Measured properties

formula, source, diffusion prefactor D0 [cm²/s]
"Si (neutral vacancy component, for Ga)", experimental, 0.374
"Ni33.3Zr66.7 (amorphous, for Pt)", experimental, 90000
"ZnO (in oxygen, for Zn, 1273 to 1538 K)", experimental, 1.25e-05
"Fe0.68Ni0.32 (intrinsic (partial) diffusion coefficient, 31-33 at.% Ni, for Ni, 1403 to 1629 K)", experimental, 1.6
"NbC (for C, 1973 to 2473 K)", experimental, 0.35
"Zr (α, for V, 873 to 1123 K)", experimental, 1.12e-08
"Cr (for Pt, 1354 to 1481 K)", experimental, 0.65
"Cu0.69Be0.31 (β, partial diffusion coefficient, composition approximate, for Cu, 923 to 1113 K)", experimental, 0.0045
"CsCl (β, for Cl, 553 to 733 K)", experimental, 1.5
"C (Fd-3m, diamond, 3He, industrial diamond, for He)", experimental, 6.1e-11
"PbS (interstitial Cu+, for Cu, 373 to 673 K)", experimental, 0.005
"Si (singly positive vacancy component, for B)", experimental, 0.41